Values from experiment

composition	heat capacity (lab-measured) [cal/(mol K)]
Rh2O3 (293 K)	24.88
WOF4 (298 K)	31.93
Ca3V2O8 (298 K)	60.29
CaSO4(H2O)0.5 (β (micro), 298 K)	29.69